{"formula": "CdSe (P63mc, wurtzite)", "source": "experimental", "piezoelectric coefficient e33 [C/m²]": 0.35}
{"formula": "(Pb0.855Nd0.11)(Ti0.94Mn0.02In0.04)O3 (ceramic, poled, derived from measured d and compliances, 298 K)", "source": "experimental", "piezoelectric coefficient e33 [C/m²]": 8.83}
{"formula": "CdS (P63mc, wurtzite, computed from measured d and elastic constants)", "source": "experimental", "piezoelectric coefficient e33 [C/m²]": 0.49}
{"formula": "LiTaO3", "source": "experimental", "piezoelectric coefficient e33 [C/m²]": 1.9}
{"formula": "Li2B4O7", "source": "experimental", "piezoelectric coefficient e33 [C/m²]": 0.89}
{"formula": "K0.5Na0.5NbO3 (ceramic, 0.5 mol% K4CuNb8O23 added, poled, 298 K)", "source": "experimental", "piezoelectric coefficient e33 [C/m²]": 8.4}
{"formula": "ZnO (hexagonal)", "source": "experimental", "piezoelectric coefficient e33 [C/m²]": 1.7}
{"formula": "Pb0.94Sr0.06Ti0.47Zr0.53O3 (ceramic)", "source": "experimental", "piezoelectric coefficient e33 [C/m²]": 15.1}
{"formula": "PbNb2O6 (ceramic, 298 K)", "source": "experimental", "piezoelectric coefficient e33 [C/m²]": 3.248}
{"formula": "LiIO3 (point group 6)", "source": "experimental", "piezoelectric coefficient e33 [C/m²]": 1.03}
{"formula": "ZnO (bulk)", "source": "experimental", "piezoelectric coefficient e33 [C/m²]": 1.321}
{"formula": "ZnO (Li-doped, high resistivity, 800 C annealed)", "source": "experimental", "piezoelectric coefficient e33 [C/m²]": 1.321}
{"formula": "CdS (hexagonal, class 6mm)", "source": "experimental", "piezoelectric coefficient e33 [C/m²]": 0.44}
{"formula": "(Pb0.94Sr0.06)(Ti0.47Zr0.53)O3 (ceramic, poled, derived from measured d and compliances, 298 K)", "source": "experimental", "piezoelectric coefficient e33 [C/m²]": 15.1}
{"formula": "PbNb2O6 (ceramic, 373 K)", "source": "experimental", "piezoelectric coefficient e33 [C/m²]": 3.298}
{"formula": "BaTiO3", "source": "experimental", "piezoelectric coefficient e33 [C/m²]": 18.6}
{"formula": "AlN (P63mc, wurtzite)", "source": "experimental", "piezoelectric coefficient e33 [C/m²]": 1.5}
{"formula": "CdSe (hexagonal, class 6mm)", "source": "experimental", "piezoelectric coefficient e33 [C/m²]": 0.35}
{"formula": "ZnO (P63mc, wurtzite)", "source": "experimental", "piezoelectric coefficient e33 [C/m²]": 0.96}